Mo2C (polycrystal, alpha-Mo2C, orthorhombic, nominal composition Mo0.65C0.35) by measurement -> unit cell a = 4.736 Å, b = 6.024 Å, c = 5.217 Å
YCuAl3 (I4/mmm, BaAl4 type) by measurement -> unit cell a = 4.22 Å, c = 9.83 Å
OsO2 (tetragonal) by measurement -> unit cell a = 4.51 Å, c = 3.19 Å
Mg1.0667Fe1.9V0.0333O4 (Fd-3m, ceramic, spinel, slowly cooled at 10 C/h) by measurement -> unit cell a = 8.372 Å
Pu2C3 (I-43d, cubic I-43d, in equilibrium with PuC) by measurement -> unit cell a = 8.121 Å
DyOs2 (P63/mmc, MgZn2 type (C14)) by measurement -> unit cell a = 5.306 Å, c = 8.788 Å
TmRh1.3Sn4.0 (tetragonal, approximate composition) by measurement -> unit cell a = 13.706 Å, c = 9.675 Å
Pb4Sb6S13 (robinsonite, triclinic) by measurement -> unit cell c = 3.976 Å